Measured properties

Task: give the experimental result for NaCN (298 K).
Answer: standard entropy 115.6 J/(mol K)